Experimental results

Task: give the experimental result for Ga2Te3 (ZnS type).
Answer: electron mobility 50 cm²/(V s)

Task: give the experimental result for ZnO (approximate value, n-type).
Answer: electron mobility 100 cm²/(V s)

Task: give the experimental result for CdS (film, In-doped (2 wt%), n = 1e20-1e21 cm-3, co-evaporated).
Answer: electron mobility 20 cm²/(V s)

Task: give the experimental result for Sn (gray tin, light electron, lightly doped, 100 K).
Answer: electron mobility 120000 cm²/(V s)